| Material | E_g (eV) |
|---|---|
| Pb₅S₂I₆ | 1.8 |
| MgMo₆S₈ | 0 |